formula	Vickers hardness (measured) [kgf/mm²]
C (diamond, synthetic diamond, stated as reaching this value)	10000